{"formula": "Fe0.547Ni0.453 (polycrystal, for Ni, 1258 to 1578 K)", "source": "experimental", "diffusion prefactor D0 [cm²/s]": 8.04}
{"formula": "TiC0.887 (for C, 1723 to 2553 K)", "source": "experimental", "diffusion prefactor D0 [cm²/s]": 45.44}
{"formula": "Fe (γ (fcc), impurity diffusion, for C)", "source": "experimental", "diffusion prefactor D0 [cm²/s]": 0.67}
{"formula": "Ti2NiH2 (for H)", "source": "experimental", "diffusion prefactor D0 [cm²/s]": 0.0002}
{"formula": "Cu (polycrystal, for Sn, 1018 to 1355 K)", "source": "experimental", "diffusion prefactor D0 [cm²/s]": 0.67}
{"formula": "Ce (δ, for Ag, 996 to 1049 K)", "source": "experimental", "diffusion prefactor D0 [cm²/s]": 0.12}
{"formula": "U0.27Zr0.73 (polycrystal, for U, 1173 to 1338 K)", "source": "experimental", "diffusion prefactor D0 [cm²/s]": 0.00365}
{"formula": "Ca5(PO4)3F (fluorapatite, high-temperature term of two-term fit, for Ca, along c, 1000 to 1800 K)", "source": "experimental", "diffusion prefactor D0 [cm²/s]": 9300000}